Reported measurements

Researchers measured Ni (extrapolated to 0 K and infinite field, 0 K) and found that its saturation moment per atom is 0.6 μB.
Researchers measured ErCo3B2 (at 15 T, 4.2 K) and found that its saturation moment per atom is 1.4 μB.